[lab-measured] CsSnI3: melting point = 451 °C
[lab-measured] Ca(NO3)2(H2O)4 (modification II): melting point = 42.6 °C
[lab-measured] Mn2Sn (incongruent): melting point = 897 °C
[lab-measured] Al2O3 (corundum): melting point = 2035 °C